Values from experiment

Sn (β (white tin), tetragonal) | experimental | density 7285 kg/m³
Mg (P63/mmc, hcp, 298 K) | experimental | density 1736 kg/m³
Zr (293 K) | experimental | density 6508 kg/m³
SiI4 (298 K) | experimental | density 4198 kg/m³
NH4H2PO4 (tetragonal -42m) | experimental | density 1803 kg/m³
Fe (293 K) | experimental | density 7860 kg/m³
Sn (β) | experimental | density 7310 kg/m³
Al2O3 (ceramic, high purity) | experimental | density 3970 kg/m³
Ge (100 K) | experimental | density 5358 kg/m³
LiI (Eu-activated scintillator) | experimental | density 4060 kg/m³
Y3Al5O12 (Nd-doped) | experimental | density 4560 kg/m³
ZrO2 (monoclinic baddeleyite, 298 K) | experimental | density 5850 kg/m³
Ar (solid, solid cryogen) | experimental | density 1710 kg/m³
ZnTe (F-43m, sphalerite) | experimental | density 5645 kg/m³
Re (polycrystal, 2000 K) | experimental | density 20250 kg/m³
BeCr2O4 (Pnma) | experimental | density 4420 kg/m³